| composition | second-harmonic coefficient [pm/V], experimental |
|---|---|
| La2CaB10O19 (d21, relative to KDP d36 = 0.39 pm/V) | 0.433 |